Laboratory data

- GdBa2Cu3O7 (oxygen-deficient O(7-x)): unit cell (experimental) c = 11.699 Å
- Nb0.445N0.555 (film, tetragonal): unit cell (experimental) a = 6.873 Å, c = 4.298 Å
- Cs (Im-3m, bcc, 263 K): unit cell (experimental) a = 6.13 Å
- CdNd6Si2S14 (hexagonal): unit cell (experimental) c = 5.646 Å
- EuTe (Fm-3m, NaCl type, 298 K): unit cell (experimental) a = 6.594 Å
- GeSe0.65Te0.35 (hexagonal, 633 K): unit cell (experimental) a = 3.856 Å, c = 15.85 Å
- AlPO4(H2O)2 (variscite, orthorhombic, axis setting with b shortest): unit cell (experimental) b = 8.561 Å
- LiLa(WO4)2 (I41/a, H0_4 type): unit cell (experimental) a = 5.35 Å, c = 11.65 Å
- AgGd (Pm-3m, CsCl type, 298 K): unit cell (experimental) a = 3.65 Å
- Ba2MnF6 (I422, Bi2NbO5F type): unit cell (experimental) a = 4.148 Å, c = 16.791 Å
- Ca1.97Sm0.03GaNbO6 (powder, double perovskite): unit cell (experimental) a = 5.5 Å, b = 7.7 Å, c = 5.404 Å
- Rh1.2Ni0.8MnSn (Fm-3m, L2_1 Heusler): unit cell (experimental) a = 6.17 Å